Laboratory data

Researchers measured IF7 and found that its melting point is 6 °C.
Researchers measured Cu and found that its melting point is 1100 °C.
When BeO is measured, the melting point is 2507 °C.
Researchers measured NaCN and found that its melting point is 562.3 °C.
When Li2WO4 is measured, the melting point is 738 °C.
Researchers measured Xe (fcc) and found that its melting point is -111.8 °C.
Researchers measured Zn0.03Cd0.97Se0.03Te0.97 (azeotropic minimum of solid solution) and found that its melting point is 1070 °C.
When Yb is measured, the melting point is 800 °C.
Researchers measured GdCl3 and found that its melting point is 608 °C.
Researchers measured Cu2CdSnSe4 (incongruent) and found that its melting point is 768 °C.
Researchers measured W and found that its melting point is 3438 °C.
Researchers measured CoAl (congruent) and found that its melting point is 1628 °C.